Reported measurements

composition, source, Young's modulus [GPa]
TiSi2 (293 K), measured, 264
"C (Fd-3m, film, diamond, ultrananocrystalline diamond film)", measured, 980
"Ag (fcc, hard-drawn metal)", measured, 78
"C (amorphous, film, sputtered without N2, low density 1.4 g/cm3)", measured, 175
"Si3N4 (ceramic, commercial hot-pressed (HP Silicon Nitride), nil porosity, 293 K)", measured, 305
C (diamond), measured, 1080
Be (hcp), measured, 318
"Nb (Im-3m, bcc)", measured, 102
"GaP (F-43m, zincblende)", measured, 103
"SiO2 (amorphous, fiber)", measured, 72
"CuFe2O4 (approximate, 298 K)", measured, 150
"SiC (ceramic, commercial tile, manufacturer's static value)", measured, 430
"SiO2 (P3221, α-quartz, isotropic average)", measured, 95
Ag (interconnect wire), measured, 76
"Al2O3 (ceramic, >99.8% pure, grain size 1.75 um)", measured, 407
"Cu0.805Zn0.195 (polycrystal, α (fcc), nominal composition, converted from wt% Zn)", measured, 119
Ta, measured, 196
Pd, measured, 121
Re (hcp), measured, 470
"Si (derived from stiffness constants, along [110])", measured, 168
"Nb2O5 (ceramic, hot pressed, approximate, 293 K)", measured, 150
"MgF2 (polycrystal, hot-pressed Irtran, 298 K)", measured, 114
VC (cubic), measured, 420
"Si3N4 (β, whisker)", measured, 379
Fe77Ga3P9.5C4B4Si2.5 (amorphous), measured, 182
Cu (minimum over crystal directions), measured, 70
"SiO2 (β-quartz, along normal to (101), 873 K)", measured, 96
"Cu0.72Zn0.28 (polycrystal, α, alpha brass, 72% Cu, random orientation)", measured, 100
"K (low reliability, 90 K)", measured, 3.5
Mn (complex cubic), measured, 201
"MgO (along [111], 298 K)", measured, 349
"SiO2 (amorphous, 298 K)", measured, 71